Experimental results

Measurements on Cd4Sb3 yield a microindentation hardness of 180 kgf/mm².

By experiment, one obtains for In0.48Ga0.52As (load 20 g, extrapolated to crack-free impressions) a microindentation hardness of 638 kgf/mm².

Measurements on Co2B (load 50 g) yield a microindentation hardness of 1150 kgf/mm².

By experiment, one obtains for WC (50 g load, 293 K) a microindentation hardness of 2080 kgf/mm².

By experiment, one obtains for UAl3 (50 g load, 15 s) a microindentation hardness of 300 kgf/mm².

By experiment, one obtains for Y2O3 (film, evaporated deposit, deposited at 120 C, grain size 3.2 um, 298 K) a microindentation hardness of 384 kgf/mm².

By experiment, one obtains for WB4 (50 g load) a microindentation hardness of 4000 kgf/mm².

By experiment, one obtains for AgCl a microindentation hardness of 9 kgf/mm².